Laboratory data

## Si (acceptor, upper of two levels, for Zn)
Measured results
defect level below the conduction band: 0.55 eV

## GaAs (acceptor, substitutional, for V)
Measured results
defect level below the conduction band: 0.14 eV

## GaAs (double donor, D+/D0 transition, plastically deformed crystal, for As antisite (As on Ga site))
Measured results
defect level below the conduction band: 0.77 eV

## Si (metastable below 250 K, 4th Td site configuration, for Fe-B pair)
Measured results
defect level below the conduction band: 0.54 eV

## SnO2 (donor, approximate, for Sn interstitial)
Measured results
defect level below the conduction band: 0.06 eV

## Si (donor, for Ta)
Measured results
defect level below the conduction band: 0.58 eV

## SiC (4H, acceptor, Z-/Z0 transition, for Z1/Z2 defect (carbon vacancy related))
Measured results
defect level below the conduction band: 0.65 eV

## GaAs (F-43m, zincblende, shallow donor, for Ge)
Measured results
defect level below the conduction band: 0.006 eV

## GaP (second acceptor, substitutional, for Ni)
Measured results
defect level below the conduction band: 0.82 eV

## Si (for cobalt-hydrogen complex CoHx)
Measured results
defect level below the conduction band: 0.39 eV

## SiC (P63mc, 4H, EH6/7 center, epitaxial layer, for C vacancy)
Measured results
defect level below the conduction band: 1.55 eV

## SiC (P63mc, 4H, acceptor, for Cr)
Measured results
defect level below the conduction band: 0.15 eV

## Si (acceptor, for metastable vacancy-dioxygen pair (VO2*))
Measured results
defect level below the conduction band: 0.06 eV

## Si (single acceptor, for vacancy-oxygen pair (VO, A center))
Measured results
defect level below the conduction band: 0.17 eV

## Si (acceptor level, approximate, for E-center (donor-vacancy pair))
Measured results
defect level below the conduction band: 0.4 eV

## Si (donor, interstitial Zr, for Zr)
Measured results
defect level below the conduction band: 0.41 eV

## C (Fd-3m, diamond, donor, approximate, for P)
Measured results
defect level below the conduction band: 0.57 eV

## Si (ion-implanted, for V)
Measured results
defect level below the conduction band: 0.49 eV

## SiC (R3m, 15R, donor, shallow h site, for N)
Measured results
defect level below the conduction band: 0.047 eV

## GaN (donor, Ga_i++ state, electron trap in neutron-irradiated n-type, for Ga interstitial)
Measured results
defect level below the conduction band: 0.85 eV

## Ge (acceptor, Au2- ion, for Au)
Measured results
defect level below the conduction band: 0.2 eV

## CdS (film, Cu+ state, approximate, tentative assignment, polycrystalline spray-pyrolysed film, for Cu)
Measured results
defect level below the conduction band: 1.4 eV

## Al0.3Ga0.7As (DX center, donor, uncertainty 0.05 eV, for Si)
Measured results
defect level below the conduction band: 0.1 eV

## Si (neutron-irradiated n-type, for vacancy-oxygen pair (A-center))
Measured results
defect level below the conduction band: 0.16 eV